Values from experiment

| formula | static permittivity, measured |
|---|---|
| CuSO4(H2O)5 | 6.5 |
| Fe3B7O13I (boracite, at the Curie temperature, small step not a peak, 345.6 K) | 19 |